Measured properties

Researchers measured Ni (for Ni, 973 to 1673 K) and found that its activation energy of diffusion is 288 kJ/mol.
Researchers measured Cu0.407Ni0.279Zn0.314 (polycrystal, for Zn, 1033 to 1249 K) and found that its activation energy of diffusion is 198.5 kJ/mol.
When U (α, for U, 853 to 923 K) is measured, the activation energy of diffusion is 167.5 kJ/mol.
Researchers measured Fe0.95Mn0.05 (chemical interdiffusion coefficient, for Mn, 1123 to 1573 K) and found that its activation energy of diffusion is 250.8 kJ/mol.